In the laboratory, TiO2 (I41/amd, film, anatase, indirect, deposited at 300 °C, undoped, optical transmission and reflection) shows an optical gap of 3.43 eV.
According to lab measurements, CuInS2 (film, chalcopyrite, nanocrystalline spin-coated film, slightly Cu-poor, UV-Vis-NIR absorption edge) has an optical gap of 1.5 eV.
According to lab measurements, GaAs (amorphous, amorphized by As ion implantation, Tauc plot) has an optical gap of 0.8 eV.
According to lab measurements, ZnO (P63mc, film, wurtzite, direct, doped 2 at.% Ta, sputtered at 150 C, optical absorption) has an optical gap of 3.44 eV.
According to lab measurements, ZnO (film, direct allowed, RF sputtered, annealed at 400 C, Tauc plot) has an optical gap of 3.23 eV.
According to lab measurements, SnO2 (film, spin coated, annealed at 470 C, Tauc plot) has an optical gap of 3.7 eV.
According to lab measurements, Ba2TbBiO6 (powder, monoclinic double perovskite, assuming indirect transition, diffuse reflectance Tauc plot) has an optical gap of 0.92 eV.
In the laboratory, ZnO (P63mc, film, wurtzite, electrodeposited at 0 C, nanocrystalline with 10-15 nm grains) shows an optical gap of 3.37 eV.